Measured properties

## MnFe2O4 (jacobsite)
Measured results
Curie temperature: 570 K

## Au4Mn (I4/m, Ni4Mo type)
Measured results
Curie temperature: 363 K

## Ba3Zn2Fe24O41 (P63/mmc, Z-type hexaferrite)
Measured results
Curie temperature: 633 K

## Ga0.915Mn0.085As (film, annealed 15 nm epilayer, approximate value, x about 0.085)
Measured results
Curie temperature: 150 K

## Ni2MnGa (Fm-3m, Heusler)
Measured results
Curie temperature: 340 K

## CoS2 (Pa-3, bulk)
Measured results
Curie temperature: 120 K

## MnAl0.45Fe0.55F5
Measured results
Curie temperature: 34 K

## NdFe11TiN1.5
Measured results
Curie temperature: 740 K

## (Fe0.70Mn0.30)75P16B6Al3 (amorphous)
Measured results
Curie temperature: 143 K

## Ni (fcc)
Measured results
Curie temperature: 624 K

## Co (massive (bulk) state)
Measured results
Curie temperature: 1388 K

## HoAl2
Measured results
Curie temperature: 32 K

## Fe3O4 (magnetite, ferrimagnetic ordering temperature)
Measured results
Curie temperature: 858 K

## ZnCMn3 (cubic perovskite)
Measured results
Curie temperature: 353 K

## Lu2Fe14B
Measured results
Curie temperature: 534 K

## ZnCMn3
Measured results
Curie temperature: 380 K